Laboratory data

formula & method & superconducting temperature [K] \\
\hline
V3Ga (zero magnetic field) & experiment & 16.5 \\